Experimental results

LaTiO3 (Pnma, perovskite, for Ti) was studied experimentally, and its ordered moment equals 0.57 μB.

Fe3Al (bcc, CsCl superlattice, Fe I site, for Fe) was studied experimentally, and its ordered moment equals 1.46 μB.

TmMnO3 (hexagonal YMnO3 type, approximate, for Mn) was studied experimentally, and its ordered moment equals 3.8 μB.

As measured, Mn3Ge (D0_22, composition Mn3.4Ge, site I, alternative solution, for Mn, 298 K) is found to have an ordered moment of 3.3 μB.

SrFeO3 (cubic perovskite, stoichiometric, helical order, for Fe, 77 K) was studied experimentally, and its ordered moment equals 2.7 μB.

Pd3Mn (for Mn) was studied experimentally, and its ordered moment equals 4 μB.

Fe3O4 (B (octahedral) site, possibly 1.2% Ti, room temperature uncertain, for Fe, 298 K) was studied experimentally, and its ordered moment equals 3.6 μB.

LaMnO3.07 (polycrystal, orthorhombic perovskite, ferromagnetic component; cation-deficient, for Mn, 1.5 K) was studied experimentally, and its ordered moment equals 3.25 μB.